Table 3. Band gap of some solids
Material	E_g (eV)
TaS3	0.14
CdEr2S4	1.8
Cr2S3	0.9
SrGa2S4	4.4